## Si (acceptor, substitutional, for In)
Measured results
defect level above the valence band: 0.16 eV

## Ge (substitutional Cu, double acceptor, -/2-, p-type Ge, for Cu, 145 K)
Measured results
defect level above the valence band: 0.32 eV

## Ge (acceptor, for Ni)
Measured results
defect level above the valence band: 0.23 eV

## Si (acceptor, (0/-), activation enthalpy, for NiH3 complex)
Measured results
defect level above the valence band: 0.46 eV

## SiC (P63mc, film, 6H, isolated boron acceptor, for B)
Measured results
defect level above the valence band: 0.3 eV

## In0.53Ga0.47As (acceptor, Mn on group III site, for Mn)
Measured results
defect level above the valence band: 0.05 eV

## Si (double acceptor, first electron accepted, for Zn)
Measured results
defect level above the valence band: 0.31 eV

## GaAs (acceptor associated with Ga vacancy, for Ga vacancy)
Measured results
defect level above the valence band: 0.18 eV

## AlN (film, acceptor, for Mg)
Measured results
defect level above the valence band: 0.51 eV

## GaP (donor, zero-phonon photoneutralization threshold, near liquid He temperature, for O)
Measured results
defect level above the valence band: 1.5 eV

## Si (for Cu)
Measured results
defect level above the valence band: 0.22 eV

## Si (donor level, for Sn-vacancy pair)
Measured results
defect level above the valence band: 0.32 eV

## Ge (first acceptor, 0/-, substitutional, for Au)
Measured results
defect level above the valence band: 0.15 eV

## InP (hole trap, Co4+/Co3+, Co on In site, for Co)
Measured results
defect level above the valence band: 0.5 eV

## GaN (acceptor, deepest of four Zn levels, for Zn)
Measured results
defect level above the valence band: 1.4 eV

## Si (for Ag)
Measured results
defect level above the valence band: 0.38 eV

## BN (cubic, acceptor, activation energy from resistance slope, for Be, 298 to 873 K)
Measured results
defect level above the valence band: 0.23 eV

## SiC (P63mc, 4H, acceptor, laser-doped, for B)
Measured results
defect level above the valence band: 0.29 eV

## GaAs0.5P0.5 (acceptor, for Fe)
Measured results
defect level above the valence band: 0.61 eV

## Si (for Hg)
Measured results
defect level above the valence band: 0.25 eV

## Si (shallow acceptor, for In)
Measured results
defect level above the valence band: 0.16 eV

## Si (shallow acceptor, for Al)
Measured results
defect level above the valence band: 0.072 eV

## Si (H180 level, for Ti)
Measured results
defect level above the valence band: 0.29 eV

## Si (0/+ transition, emission activation energy, for interstitial nickel-substitutional boron pair)
Measured results
defect level above the valence band: 0.14 eV